Measured properties

Experiment gives LaB6 (Pm-3m, CaB6 type, for La-B) a bond length of 3 Å.
Experiments find that CsBr (for Cs-Br) has a bond length of 3.7 Å.
Experiments find that YPtSb (F-43m, MgAgAs type, for Pt-Sb) has a bond length of 2.8 Å.
Experiment gives InP (for In-P) a bond length of 2.5 Å.
Experiment gives PbMo6S8 (R-3, Chevrel phase, average of two intracluster distances, for Mo-Mo) a bond length of 2.7 Å.
Experiments find that (NH3OH)Cl (solid, monoclinic, for N-O) has a bond length of 1.4 Å.
Experiments find that ZrS3 (P21/m, ZrSe3 type, variant A, for S-S) has a bond length of 2.1 Å.
Experiment gives Na4Ca4Al7F33 (mean, 6-coordinate Ca, for Ca-F) a bond length of 2.2 Å.
Experiments find that TiO2 (I41/amd, anatase, four shorter bonds, for Ti-O) has a bond length of 1.9 Å.
Experiments find that Cs (for Cs-Cs) has a bond length of 5.2 Å.
Experiments find that U2N2P (P-3m1, Ce2O2S type, for U-N, 4 K) has a bond length of 2.3 Å.
Experiment gives AlMoB (AlMoB type, oC12, for Al-Al) a bond length of 2.7 Å.
Experiment gives KH3(SeO4)2 (Se-OH, O is H donor and metal-coordinated, for Se-O) a bond length of 1.7 Å.
Experiment gives V7O13 (P-1, Magnéli phase, triclinic, V5-V7 sites, in chain, metallic phase, for V-V, 298 K) a bond length of 2.8 Å.
Experiment gives La0.5Ca0.5MnO3 (long bond of Mn3+ octahedra, approximate, low-temperature charge-ordered state, for Mn-O) a bond length of 2.1 Å.
Experiments find that MnSO4 (orthorhombic, 4 longer bonds of distorted MnO6 octahedron, for Mn-O) has a bond length of 2.2 Å.